Task: give the experimental result for BaO (cubic).
Answer: linear thermal expansion coefficient 18 10⁻⁶/K

Q: What linear thermal expansion coefficient has been measured for Er0.7Sr0.3NiO3 (ceramic, orthorhombic, oxygen-deficient, near orthorhombic to rhombohedral transformation, 655 to 780 K)?
A: -39 10⁻⁶/K.